Reported measurements

ZrBr4 (298 K) was studied experimentally, and its standard entropy equals 54 cal/(mol K).
As measured, TeO2 (Pbca, tellurite, 298.15 K) is found to have a standard entropy of 17 cal/(mol K).
Yb (298.15 K) was studied experimentally, and its standard entropy equals 14 cal/(mol K).
SiC (α hexagonal, 298 K) was studied experimentally, and its standard entropy equals 3.9 cal/(mol K).